Laboratory data

Fe3O4 (Fd-3m, magnetite (spinel)) was studied experimentally, and its density equals 5195 kg/m³.

As measured, Ti39.5Zr39.5Ni21 (icosahedral quasicrystal) is found to have a density of 6207 kg/m³.

As measured, TiO2 (α-PbO2 type, theoretical density from unit cell) is found to have a density of 4350 kg/m³.

As measured, MoS2 is found to have a density of 4900 kg/m³.

As measured, Al (sheet) is found to have a density of 2700 kg/m³.

Ta (800 K) was studied experimentally, and its density equals 16270 kg/m³.

As measured, TiCl3 (298 K) is found to have a density of 2640 kg/m³.

As measured, H2O (ice, ice, average of three data sets, 133.15 K) is found to have a density of 931.8 kg/m³.

Ca4.2Na0.1(Si5.5Al0.5O17H2)(H2O)4 (1.1-nm tobermorite (anomalous), orthorhombic, pseudocell, typical data) was studied experimentally, and its density equals 2400 kg/m³.

ZnO (P63mc, wurtzite) was studied experimentally, and its density equals 5660 kg/m³.

(Fe0.76Mg0.21Ca0.03)3Al2Si3O12 (garnet) was studied experimentally, and its density equals 4160 kg/m³.

As measured, Al (average over 200-500 C, 473 to 773 K) is found to have a density of 2642.5 kg/m³.

As measured, Si (listed as n-Si, 300 K) is found to have a density of 2328 kg/m³.

As measured, Na2B4O7(H2O)10 (borax) is found to have a density of 1714 kg/m³.

As measured, S (Fddd, orthorhombic) is found to have a density of 2068 kg/m³.

As measured, Dy (hcp, 293 K) is found to have a density of 8536 kg/m³.